Experimental results

As measured, Si is found to have a bulk modulus of 100.8 GPa. As measured, Zr2SC (MAX 211) is found to have a bulk modulus of 186 GPa. GeO2 (P42/mnm, rutile, adiabatic, Hill average of single-crystal constants, 293 K) was studied experimentally, and its bulk modulus equals 258.85 GPa. Ge was studied experimentally, and its bulk modulus equals 77.2 GPa. As measured, Pb (from single-crystal elastic constants) is found to have a bulk modulus of 43.4 GPa. CdTe (F-43m, cubic ZnS type, mean cation polyhedral modulus, equals crystal's by symmetry) was studied experimentally, and its bulk modulus equals 42 GPa. As measured, P is found to have a bulk modulus of 36 GPa. As measured, NaI (Fm-3m, NaCl structure, 298 K) is found to have a bulk modulus of 15.95 GPa. As measured, Ta (polycrystal, annealed, commercial purity) is found to have a bulk modulus of 196 GPa. As measured, Mg3Al2Si3O12 (Ia-3d, garnet, natural sample, K' fixed at 4, 300 K) is found to have a bulk modulus of 179 GPa. As measured, NaCl (isothermal) is found to have a bulk modulus of 23.8 GPa. As measured, AlPO4 (berlinite, adiabatic, constant electric field, 298 K) is found to have a bulk modulus of 29.3 GPa. As measured, V2O3 (R-3c, karelianite, isothermal, pressure derivative assumed 4) is found to have a bulk modulus of 171 GPa. As measured, Te (trigonal) is found to have a bulk modulus of 22 GPa. As measured, PbF2 (adiabatic, from elastic constants, 296 K) is found to have a bulk modulus of 63 GPa. Mg1.8Fe0.2SiO4 (Fd-3m, ringwoodite, adiabatic, anhydrous) was studied experimentally, and its bulk modulus equals 188 GPa.